Measured properties

CdS (hexagonal 6mm, clamped (constant strain), in the basal plane) | measured | static permittivity 9.02
Si (near-intrinsic, 300 K) | measured | static permittivity 11.7
Ba4.2Sm4.6Nd4.6Ti18O54 (ceramic, microwave frequency) | measured | static permittivity 86
SiO2 (amorphous, film, vapour-phase grown) | measured | static permittivity 4